Laboratory data

formula, source, unit cell
"GeB90 (R-3m, solid solution of Ge in β-rhombohedral boron, approximate composition, 300 K)", experimental, "a = 10.959 Å, c = 23.862 Å"
"VC (film, near upper (carbon-rich) homogeneity boundary, coating on diamond)", experimental, a = 4.166 Å